Measured properties

Experiment gives ZnMnFe3(PO4)3(OH)2(H2O)9 (Pbcm, at 589 nm, schoonerite, least principal value) a refractive index of 1.6. Experiments find that GaP (300 K) has a refractive index of 3.5. Experiment gives BaF2 (at 589.262 nm, 298 K) a refractive index of 1.5. Experiment gives TiO2 (at 589.3 nm, rutile, along c) a refractive index of 2.9. Experiment gives Na4Ce(SO4)4 (at 589 nm, greatest principal value) a refractive index of 1.7. Experiments find that Cs2Cu(SO4)2(H2O)6 (at 656 nm, greatest principal value) has a refractive index of 1.5. Experiments find that SrSO4 (at 589 nm, celestite, birefringent, single value) has a refractive index of 1.6. Experiment gives PbF2 (film, at 300 nm) a refractive index of 2. Experiment gives Mn4AsSi3O12(OH) (P21/c, tiragalloite, white light, least principal value) a refractive index of 1.7. Experiment gives GaP (at 310 nm, 300 K) a refractive index of 3.8. Experiments find that CsCe(SO4)2(H2O)4 (P21/c, at 665 nm, least principal value) has a refractive index of 1.5. Experiments find that Se (at 4000 nm, trigonal, along c) has a refractive index of 3.5.